Take the bandgap of ruthenium ditelluride (RuTe2) to be 0.25 eV. It takes 0.58 eV to lift an electron across the bandgap of Ge8Sb2Te11.